Values from experiment

[experimental] Al2O3 (typical value for abrasive): Knoop hardness = 21 GPa
[experimental] Mo ((001) face, bcc, along [110], 298 K): Knoop hardness = 1.65 GPa
[experimental] SiC: Knoop hardness = 25.85 GPa
[experimental] SiC (ceramic, 2 kg load, commercial armor ceramic, density 3.12 g/cm3): Knoop hardness = 19.3 GPa